Values from experiment

formula & method & heat of fusion [kJ/mol] \\
\hline
ZnF2 (tetragonal) & experiment & 42 \\
KMgCl3 & experiment & 53 \\
Sm (I) & experiment & 8.6 \\
Sn (β, white) & experiment & 7 \\